Experimental results

compound & method & band gap [eV] \\
\hline
GaAs (direct, approximate) & experiment & 1.42 \\
C (diamond, indirect, 295 K) & experiment & 5.4 \\
ZnO (direct, lowest critical point energy E0A, photoreflectance) & experiment & 3.38 \\
Cu2ZnSnSe4 (film, solar cell absorber layer, EQE edge linear extrapolation) & experiment & 0.93 \\
GeBi4Te7 (trigonal) & experiment & 0.21 \\
SiC (3C, bulk) & experiment & 2.2 \\
AlN (F-43m, zincblende, 298 K) & experiment & 5.4 \\
CeO2 (Fm-3m, fluorite) & experiment & 2.76 \\
Cs3Bi & experiment & 0.6 \\
In0.51Al0.49P (indirect, lattice-matched to GaAs) & experiment & 2.2 \\
CuGaSe2 (I-42d, chalcopyrite, one of two listed values, 298 K) & experiment & 1.63 \\
Cu2ZnSiSe4 (orthorhombic) & experiment & 2.2 \\